{"formula": "Si (minimum photon energy for interband absorption, 298 K)", "source": "experimental", "optical gap [eV]": 1.05}
{"formula": "WO3", "source": "experimental", "optical gap [eV]": 2.7}
{"formula": "ZnO (crystalline phase)", "source": "experimental", "optical gap [eV]": 3.34}
{"formula": "Ge2Sb2Te5 (film, hexagonal, approximate, from dispersion fit, highly conducting p-type, ellipsometry and optical absorption)", "source": "experimental", "optical gap [eV]": 0.5}
{"formula": "PbS (Fm-3m, rock-salt, direct, 300 K)", "source": "experimental", "optical gap [eV]": 0.41}
{"formula": "ZnO (P63mc, film, wurtzite, Sn-doped, spray pyrolysis, direct, Tauc plot)", "source": "experimental", "optical gap [eV]": 3.28}
{"formula": "As2Te3 (amorphous, photon energy where absorption coefficient is 100 cm-1, optical absorption, 300 K)", "source": "experimental", "optical gap [eV]": 0.7}
{"formula": "TiO2 (I41/amd, film, anatase, sputtered, annealed in air, 88% packing density, nearly random orientation, optical transmittance)", "source": "experimental", "optical gap [eV]": 3.32}